[experimental] ZnCO3 (R-3c, smithsonite): density = 4.4 g/cm³